It takes approximately 1.5 eV to lift an electron across the gap of Cs2TeI6. CrI3 possesses a gap of approximately 1.2 eV.